Laboratory data

## SiC (P63mc, (0001) face, 6H, silicon face, for Ga, 2073 K)
Measured results
solid solubility: 1.5e+19 per cm³

## LiNbO3 (surface concentration, z-cut, for Yb, 1273 K)
Measured results
solid solubility: 1.15e+20 per cm³